When Al(SO4)(OH)(H2O)3 (P-1, riotintoite) is measured, the density is 2.11 g/cm³.
When Cu31S16 (P21/c, djurleite, calculated from X-ray cell) is measured, the density is 5.749 g/cm³.
When Ca3SiO5 (P-1, T1 triclinic, X-ray density) is measured, the density is 3.116 g/cm³.
When PbTe (given as specific gravity) is measured, the density is 8.16 g/cm³.
Researchers measured CuFeS2 (I-42d, chalcopyrite, given as specific gravity of mineral) and found that its density is 4.28 g/cm³.
When NaAlO2 (Pna21, orthorhombic) is measured, the density is 2.754 g/cm³.
Researchers measured PbBi2S4 (galenobismutite, orthorhombic, calculated from X-ray cell) and found that its density is 7.18 g/cm³.
Researchers measured SrEr2S4 (I-43d, Th3P4 type) and found that its density is 5.9 g/cm³.
Researchers measured Cd2Sb6S11 (Pmn21, X-ray density) and found that its density is 4.62 g/cm³.
Researchers measured Mg(OH)2 (P-3m1, brucite) and found that its density is 2.377 g/cm³.
Researchers measured FeCO3 (R-3c, siderite, specific gravity of mineral) and found that its density is 3.85 g/cm³.
When LaHg3 (P63/mmc, Ni3Sn type, hexagonal, X-ray density, calculated from measured cell) is measured, the density is 12.3 g/cm³.